Mn (for H2) by measurement -> heat of adsorption 17 kcal/mol
Fe ((110) face, for N2) by measurement -> heat of adsorption 49 kcal/mol
C (powder, uncoated graphitized carbon, low coverage, for ethylbenzene, 373 to 423 K) by measurement -> heat of adsorption 13 kcal/mol
Ni ((111) face, fcc, for H) by measurement -> heat of adsorption 63 kcal/mol
C (graphite, graphitized carbon black, isosteric, zero-coverage limit, for C5H12, 372 to 463 K) by measurement -> heat of adsorption 8.6 kcal/mol
C (graphite, cyclopropane; isosteric, zero-coverage limit, for C3H6, 244.2 to 296.7 K) by measurement -> heat of adsorption 5.5 kcal/mol
Pd (film, initial heat, dissociative chemisorption, per mole H2, for H2) by measurement -> heat of adsorption 27 kcal/mol
W (polycrystal, extrapolated to zero coverage, for N2) by measurement -> heat of adsorption 116 kcal/mol
Mn2O3 (initial heat, oxidized surface, slightly oxygen-deficient, for O2, 298 K) by measurement -> heat of adsorption 24 kcal/mol
Pt (for O) by measurement -> heat of adsorption 34 kcal/mol
W (chemisorption, for Rb) by measurement -> heat of adsorption 60 kcal/mol
Ir ((111) face, for O2) by measurement -> heat of adsorption 65 kcal/mol
W (dilute layer, chemisorption, for Cs) by measurement -> heat of adsorption 64 kcal/mol
C (graphite, graphitized carbon black, initial differential heat, approximate, for n-butanol) by measurement -> heat of adsorption 9.4 kcal/mol
BN (powder, hexagonal, differential heat, coverage 0.1, for Ar, 84 K) by measurement -> heat of adsorption 2.2 kcal/mol
Cu (metal-hydrogen bond energy per H atom, for H) by measurement -> heat of adsorption 56 kcal/mol
Cr2O3 (chemisorption, at -183 C, for O2, 90 K) by measurement -> heat of adsorption 27 kcal/mol
C (powder, graphite, graphitized thermal carbon black, for chloroform, 373 K) by measurement -> heat of adsorption 8.9 kcal/mol
Ta (dilute layer, physisorption, approximate, for Xe) by measurement -> heat of adsorption 5.3 kcal/mol
Pd ((100) face, for CO, 298 K) by measurement -> heat of adsorption 36 kcal/mol
Cu2O (initial heat, oxidized surface, for CO, 298 K) by measurement -> heat of adsorption 47 kcal/mol
Ir ((111) face, M-H bond energy, relative to free H atoms, derived from H2 desorption energy, for H) by measurement -> heat of adsorption 58 kcal/mol
C (powder, graphite, isosteric, zero-coverage limit, carbon black graphitized at 3100 C, for Ar, 77.5 to 90.1 K) by measurement -> heat of adsorption 2.3 kcal/mol
MnCl2 (zero surface coverage, for 1-chlorobutane, 343 to 368 K) by measurement -> heat of adsorption 12 kcal/mol